| Crystal | $E_g$ (eV) |
|---|---|
| VRe3 | 0 |
| W3Re | 0 |
| Re6S8Br2 | 1.7 |
| Zr5Re24 | 0 |